Laboratory data

UO2 (1273 K) | measured | thermal conductivity 3.6 W/(m K)
Tc (273 to 373 K) | measured | thermal conductivity 50.2 W/(m K)
BaSnO3 (ceramic, cubic, about 95% dense, 1273 K) | measured | thermal conductivity 3.2 W/(m K)
Ni (293 K) | measured | thermal conductivity 92.9 W/(m K)
Al2O3 (ceramic, 298 K) | measured | thermal conductivity 28.2 W/(m K)
(Hf0.314Zr0.314Ce0.314Y0.029Gd0.029)O2 | measured | thermal conductivity 1.74 W/(m K)
Al2SiO4F2 (topaz, mineral, 273 K) | measured | thermal conductivity 23.4 W/(m K)
SiC (ceramic, high-thermal-conductivity insulating grade, 298 K) | measured | thermal conductivity 272 W/(m K)
Ti (commercial purity, 473 K) | measured | thermal conductivity 16.33 W/(m K)
NaCl (rock-salt, 373 K) | measured | thermal conductivity 4.85 W/(m K)
Pb (polycrystal) | measured | thermal conductivity 37.2 W/(m K)
Ag6In4.4Sb61Te28.6 (amorphous, film) | measured | thermal conductivity 0.3 W/(m K)